Measured properties

As measured, Zr2Be17 (hexagonal, melting or decomposition, not distinguished) is found to have a melting point of 2255 K.

As measured, CdGeP2 is found to have a melting point of 1073 K.

OsF6 was studied experimentally, and its melting point equals 306.35 K.

MnO (Fm-3m, NaCl type) was studied experimentally, and its melting point equals 2058 K.

Hg (solid, triple point) was studied experimentally, and its melting point equals 234.2 K.

As measured, Ce3S4 is found to have a melting point of 2323 K.

TiCl2 (CdI2 type) was studied experimentally, and its melting point equals 1308 K.

As measured, Al65Cu20Fe15 (icosahedral quasicrystal, dodecahedral polygrain of 30 um edge) is found to have a melting point of 1163 K.

Sr was studied experimentally, and its melting point equals 1040 K.

As measured, ZnSeO3 (β) is found to have a melting point of 913 K.

CuLi(PO3)3 (long-chain polyphosphate, incongruent) was studied experimentally, and its melting point equals 915 K.

CaTlP3O9 was studied experimentally, and its melting point equals 1089 K.